Reported measurements

| compound | density [g/cm³], measured |
|---|---|
| TiB2 (P6/mmm, C32, theoretical density) | 4.52 |
| CuCrSnSe4 (cubic, X-ray density) | 5.962 |
| K2CrO4 (298 K) | 2.7 |
| Ca3(SO4)(CO3)Si(OH)6(H2O)12 (P63, thaumasite, calculated from X-ray cell) | 1.876 |
| Pr (P63/mmc, α, double hcp (ABAC), 298 K) | 6.779 |
| MgSiO3 (clinoenstatite, theoretical (X-ray) density) | 3.19 |
| Cu3TmSe3 (trigonal, Cu2Gd2/3Se2 type) | 7.2 |
| TlHgAsS3 (P21/c, christite) | 6.37 |
| Si (Fd-3m, diamond cubic, 400 K) | 2.3269 |
| CuBr (F-43m, zincblende, X-ray density, 300 K) | 5.169 |
| PbWO4 | 8.1 |
| Na7Al(CO3)2(HCO3)2F4 (barentsite, from X-ray cell) | 2.55 |
| HfF4 (monoclinic) | 7.13 |
| RbIO4 (tetragonal, given as specific gravity) | 3.918 |
| MnSeI2 (amorphous, dark grey X-ray amorphous form) | 3.83 |
| CuInTe2 (chalcopyrite) | 6.02 |
| InPO4 | 4.9 |
| B (R-3m, α-rhombohedral) | 2.45 |
| Ge (diamond, 293 K) | 5.36 |
| Ti2O3 (298 K) | 4.486 |
| Ca3(AlO2)6(SiO2)18(H2O)16 (C2/m, epistilbite) | 2.21 |
| AuI (tetragonal) | 8.25 |
| K2Te | 2.5 |
| Cs (bcc, 293 K) | 1.88 |